Values from experiment

Experiment gives CuLaS2 (monoclinic, unique axis c) a unit cell of b = 6.94 Å.

Experiment gives EuC(NH)3 (P63/m, powder, sample contains unidentified side phase) a unit cell of a = 5.16 Å, c = 7.2 Å.

Experiment gives YbB12 (cubic) a unit cell of a = 7.47 Å.

Experiment gives MoO3(H2O) (α, triclinic) a unit cell of a = 7.39 Å, b = 3.7 Å, c = 6.67 Å.

Experiment gives K2NbO3F (tetragonal) a unit cell of a = 3.96 Å, c = 13.67 Å.

Experiments find that Ca3Sc2Ge3O12 (Ia-3d, garnet) has a unit cell of a = 12.5 Å.

Experiments find that GdH3 (P63/mmc, LaF3 type (tysonite)) has a unit cell of a = 3.73 Å, c = 6.71 Å.

Experiment gives ZnO (P63mc, film, wurtzite, undoped end of Y-doping series, sol-gel film) a unit cell of c = 5.21 Å.

Experiment gives LuFeZn2O5 (P63/mmc, (1,2)-type) a unit cell of a = 3.38 Å, c = 22.13 Å.

Experiments find that FeHo4S7 has a unit cell of a = 12.57 Å, b = 3.78 Å, c = 11.35 Å.

Experiments find that CaCO3 (R-3c, powder, calcite, 298 K) has a unit cell of a = 4.99 Å, c = 17.05 Å.

Experiments find that TiV2O5 (V3O5 type) has a unit cell of a = 10.08 Å, b = 5.07 Å, c = 9.95 Å.